Experiments find that Fe0.76Ni0.24 (polycrystal, average per atom, no Fe3Ni-type ordering found) has a saturation moment per atom of 2.15 μB.